Measured properties

| composition | heat capacity [J/(mol K)], measured |
|---|---|
| Be (listed as cv, with cp - cv neglected, 298 K) | 16 |
| CaSO4 (298 K) | 99.75 |
| Bi (293 to 319 K) | 26.7 |
| Na2SiO3 (Cmc21, orthorhombic, 298 K) | 111.9 |
| Na3AlF6 (cryolite, 298 K) | 217.37 |
| Ni (293 K) | 26.15 |
| PuCl3 (P63/m, 298 K) | 102.8 |
| NbC0.98 (disordered carbon vacancies, 298.18 K) | 36.69 |
| La2O3 (300 K) | 109 |
| AuI (298 K) | 51.8 |
| NaF (298 K) | 47.15 |
| Zr (α, hexagonal, 298 K) | 25.4 |
| NaI (cubic, 273 K) | 52 |
| Mg2Al4Si5O18 (cordierite, 298 K) | 443.28 |
| K2Be(SO4)2 | 197 |
| CaSO4 (298.15 K) | 99.7 |
| Ag2S (298 K) | 76.15 |
| MgCO3 (R-3c, magnesite, 298 K) | 77.3 |
| MnO2 (pyrolusite) | 58.2 |
| BN (F-43m, zinc blende, approximate, 300 K) | 15 |
| TiO2 (rutile) | 55.1 |
| SiO2 (amorphous, silica glass, 298 K) | 48 |
| Cu (298 K) | 24.48 |
| Na0.81K0.19AlSi1.81O5.62(H2O)2.18 (merlinoite, 298.15 K) | 301.5 |